Measured properties

- YBa2Cu3O7 (orthorhombic Y123, oxygen deficiency below 0.5 per formula): unit cell (experimental) a = 3.827 Å, b = 3.882 Å, c = 11.682 Å
- U3O8 (orthorhombic): unit cell (experimental) a = 6.72 Å, c = 4.146 Å
- PbCO3 (oP20): unit cell (experimental) a = 5.19 Å
- Pr2O2SO4 (powder, orthorhombic): unit cell (experimental) c = 13.38 Å
- LaSbTe3 (R-3m, Bi2Te2S type): unit cell (experimental) a = 4.42 Å
- Nb2O5 (H, α-monoclinic): unit cell (experimental) a = 21.34 Å
- ZnMn2O4 (spinel, face-centred spinel cell): unit cell (experimental) a = 8.087 Å
- Ca(UO2)2(SiO3)2(OH)2(H2O)5 (beta-uranophane): unit cell (experimental) a = 6.64 Å, b = 15.55 Å, c = 14.01 Å
- AmBr3(H2O)6 (monoclinic): unit cell (experimental) a = 9.955 Å, b = 6.783 Å, c = 8.166 Å
- (CuCl)LaNb2O6F (P4/mmm, powder, average tetragonal cell): unit cell (experimental) a = 3.871 Å, c = 11.863 Å
- SmPMo12O40(H2O)30 (Fd-3m, cubic, structure type B): unit cell (experimental) a = 23.15 Å
- Ti3Al (Ni3Sn type): unit cell (experimental) c = 4.659 Å
- Al6KO9.5 (mullite type): unit cell (experimental) a = 7.708 Å, b = 7.708 Å, c = 2.906 Å
- Ti2NiH0.5 (Fd-3m, Ti2Ni type, 298 K): unit cell (experimental) a = 11.5 Å
- VNb3Se6 (P63/mmc, powder, Co1/4NbSe2 type): unit cell (experimental) c = 12.673 Å
- BaAl3Si4N9 (monoclinic): unit cell (experimental) b = 26.726 Å, c = 5.839 Å